Laboratory data

In the laboratory, CaO shows a cohesive energy of 5.5 eV per atom.
According to lab measurements, Cl (solid, heat of atomization at the melting point) has a cohesive energy of 1.4 eV per atom.
In the laboratory, CrBr3 shows a cohesive energy of 2.94 eV per atom.
According to lab measurements, Fe (Im-3m, bcc, extrapolated to 0 K, 0 K) has a cohesive energy of 4.28 eV per atom.
In the laboratory, Cs shows a cohesive energy of 0.81 eV per atom.
According to lab measurements, Zn (P63/mmc, hcp, 0 K) has a cohesive energy of 1.35 eV per atom.
According to lab measurements, Cd (enthalpy of sublimation to monatomic gas at 298 K, 298 K) has a cohesive energy of 1.16 eV per atom.
In the laboratory, Ar (solid, heat of sublimation) shows a cohesive energy of 0.083 eV per atom.